Strontium gallate (SrGa2O4) has a 4.7 eV band gap. Sr3Ir4Sn13 has a band gap of 0 eV. It is a metal. The accepted value for the band gap of SrTi(PO4)2 is 3.6 eV. Sr2CdGe2OS6's band gap is 3.13 eV.